Experimental results

composition, source, Schottky barrier for electrons [eV]
"SiC (α, n-type, polycrystalline silicide contact, with Ti5Si3)", experimental, 0.9
"Si (earlier reports, (111) and (100) substrates, with Ni2Si)", experimental, 0.66
"InP ((110) face, n-type, chemically etched surface, with Au, 300 K)", experimental, 0.47
"Si ((001) face, n-type; extrapolated to ideality factor 1.01, not corrected for image-force lowering; from I/V at 100-350 K, with Au)", experimental, 0.85
"CdS (n-type, chemically prepared surface, with Au, 300 K)", experimental, 0.66
ZnSe (with Cu), experimental, 1.1
"In0.53Ga0.47As (n-type, in situ electrochemical metal deposition, with Pt)", experimental, 0.5
"GaAs ((100) face, 3e+15 carriers per cm³, n-type, MBE-grown, three-monolayer Ga interlayer between Sb and GaAs, with Sb)", experimental, 1
"Si (n-type, 1e16 donors per cm3, approximate value, with Au)", experimental, 0.8
"InP ((100) face, in situ cleaned, n-type, with Al)", experimental, 0.35
"Si (n-type Si, about 0.5 ohm cm, with Au)", experimental, 0.73
"GaAs (n-type, no Zn treatment, with Al)", experimental, 0.72
"GaAs ((100) face, n-type, chemically etched surface, with Pd, 300 K)", experimental, 0.93
"Si ((100) face, n-type Si, polycrystalline metal, with MoSi2)", experimental, 0.63
"ZnSe (n-type, highest reported value, with Al, 300 K)", experimental, 0.75
"Al0.21Ga0.79N (n-type, with W)", experimental, 0.63